composition	standard entropy (experimental) [J/(mol K)]
NaIO3 (298 K)	135.1
Fe(OH)3 (amorphous)	106.7
BaCO3 (298 K)	112.2
Ni2SiO4 (olivine, 298 K)	128.1
Pb (298 K)	64.79
Ag2S (high-temperature cubic form)	150.6
SiO2 (crystalline, 298 K)	41
Ca3Al2Si3O12 (grossular, 298 K)	255
PCl5 (tetragonal, 298 K)	171
U4O9 (cubic, 298 K)	336
MgWO4 (298 K)	101.2
Yb2O3 (cubic, 298 K)	133.1
InBr (orthorhombic, 298 K)	112.1
Co2SiO4 (olivine, 298.15 K)	142.6
B4C (298 K)	27.09
VI3 (hexagonal, 298 K)	202.9
AgF	83.72
Fe2O3 (from free-energy function at 298.15 K, 298.15 K)	87.4
As2O3 (298 K)	107.18
SiC (298 K)	16.5
AgNO3 (orthorhombic, 298 K)	140.9
FeS (hexagonal, 298 K)	60.3
KF (Fm-3m, B1, 298 K)	66.54
Os (298 K)	33
Rh (Fm-3m, fcc, 298 K)	31.8
Ba(OH)2 (298.15 K)	107.1
Na (Im-3m, bcc, 298 K)	51.3
MoO2 (298 K)	50
LiNO2	84
SiO2 (P3221, α-quartz, 298 K)	41.34
PbS (cubic)	91
MgSiO3 (I, 298.15 K)	67.77